{"formula": "C (film, graphite, polycrystalline few-layer film on 3C-SiC/Si(111), approximate)", "source": "lab-measured", "unit cell": "a = 2.5 Å"}
{"formula": "Dy3Os4Ge13 (Pm-3n, Pr3Rh4Sn13 type)", "source": "lab-measured", "unit cell": "a = 8.984 Å"}
{"formula": "RhBiSe (pyrite type, ordered, 298 K)", "source": "lab-measured", "unit cell": "a = 6.283 Å"}
{"formula": "AlAsO4 (hexagonal, prepared at 0.1 GPa and 800 C)", "source": "lab-measured", "unit cell": "a = 5.037 Å, c = 11.226 Å"}
{"formula": "ErNa(PO3)4 (type II)", "source": "lab-measured", "unit cell": "a = 7.155 Å, b = 12.987 Å, c = 9.662 Å"}
{"formula": "La3AlN (cubic, nitrogen-deficient)", "source": "lab-measured", "unit cell": "a = 5.07 Å"}
{"formula": "Ca4Al6O12(SO4) (ye'elimite orthorhombic)", "source": "lab-measured", "unit cell": "a = 13.028 Å, b = 13.037 Å, c = 9.161 Å"}
{"formula": "YbPO4 (I41/amd, zircon)", "source": "lab-measured", "unit cell": "a = 6.824 Å, c = 5.98 Å"}